Cu (unscreened Drude value) | measured | plasma energy 9 eV
Ag | measured | plasma energy 8.8 eV
CrO2 (P42/mnm, film, rutile, approximate, decoupled (unscreened) plasma energy) | measured | plasma energy 2 eV
Ag (free-electron part after separating interband contribution) | measured | plasma energy 9.2 eV
K(NH3)4.38C24 (stage-1 graphite intercalation compound, in the basal plane) | measured | plasma energy 3.3 eV
Au | measured | plasma energy 8.6 eV